Experimental results

composition	Young's modulus (experimental) [GPa]
TiC (ceramic, 1273 K)	410
LiF	103
AlN (P63mc, ceramic, wurtzite, hot pressed, 2% porosity)	351
H2O (ice, 257 K)	9.4
Cu (commercial-purity DHP copper, 298 K)	117
Al2O3 (ceramic)	372.2
TiO2	287
BN (ceramic, hexagonal, hot-pressed, perpendicular to pressing direction)	62
Al2O3 (ceramic)	350
W (film, 1 um film, annealed at 800 C)	340
TiB2 (ceramic, hot-pressed at 1800 °C, 2 N peak load)	497
BeAl2O4 (Pnma, alexandrite, Cr-doped)	469
Au	77.93
SiO2 (amorphous, fused silica optical fiber)	72
PbS (galena)	83.3
Ba8Zn8Ge38 (298 K)	100
TiC (polycrystal, typical average value, 298 K)	462
Er (low reliability)	73.3
Al (polycrystal, fcc, Hill average of single-crystal constants)	70
Cu (hard-drawn wire)	120.62
Co (P63/mmc, hcp)	211
TiC (polycrystal, 298 K)	421
Re (hcp, 294 K)	455
PbZr0.52Ti0.48O3 (film, (001) textured, about 700 nm film on Pt/Ti/SiO2/Si, along [001])	154.3